Reported measurements

Q: What unit cell has been measured for SmF3 (hexagonal)?
A: a = 6.96 Å, c = 7.12 Å.

Q: What unit cell has been measured for KClO4 (F-43m, cubic, 613 K)?
A: a = 7.5 Å.

Q: What unit cell has been measured for Sm2Te5 (Nd2Te5 type)?
A: a = 4.36 Å, b = 43.8 Å, c = 4.36 Å.

Q: What unit cell has been measured for PbMg0.25Mn0.25W0.5O3 (monoclinic perovskite, pseudotetragonal perovskite subcell)?
A: a = 4.1 Å, b = 4.05 Å.